By experiment, one obtains for Ta (rounded value, 298 K) a density of 16.6 g/cm³.

By experiment, one obtains for CaFe0.7Mg0.3(SiO3)2 (ferrosalite, monoclinic pyroxene) a density of 3.4 g/cm³.

By experiment, one obtains for Mn (Fm-3m, γ, fcc (A1), 1368 K) a density of 6.33 g/cm³.

By experiment, one obtains for PbCO3 (cerussite, approximate specific gravity of mineral) a density of 6.5 g/cm³.

Measurements on Np (α, orthorhombic, 293 K) yield a density of 20.25 g/cm³.

Measurements on Na0.18Ca0.82Al1.82Si2.18O8 (anorthite) yield a density of 2.754 g/cm³.

Measurements on SiO2 (amorphous, film, anodic passive film on the metal) yield a density of 2.1 g/cm³.

By experiment, one obtains for Ca3Si3O8(OH)2 (P-1, rosenhahnite, directly measured) a density of 2.89 g/cm³.

Measurements on IrO2 (tetragonal) yield a density of 11.72 g/cm³.

Measurements on ZrSiO4 (ceramic, zircon, listed as bulk density) yield a density of 4.56 g/cm³.

By experiment, one obtains for As2O3 (Fd-3m, arsenolite, specific gravity of mineral) a density of 3.87 g/cm³.

Measurements on CoSO4(H2O)6 (C2/c, moorhouseite) yield a density of 1.97 g/cm³.

Measurements on C (amorphous) yield a density of 2 g/cm³.

By experiment, one obtains for Tm3Fe5O12 (Ia-3d, garnet) a density of 6.95 g/cm³.

Measurements on Sb (R-3m, calculated from lattice constants) yield a density of 6.688 g/cm³.

Measurements on Na2B4O7(H2O)10 (borax, approximate) yield a density of 1.7 g/cm³.